Ag2PbSiS4 is a semiconductor with a band gap of 1.87 eV.

Calcium disilicide (CaSi2) is a metal ($E_g$ = 0 eV).